Laboratory data

compound	density (experimental) [g/cm³]
KClO3 (monoclinic, 298 K)	2.32
PtS (P42/mmc, 300 K)	10.04
Li2B4O7	2.45
VOSeO3(H2O) (triclinic)	3.506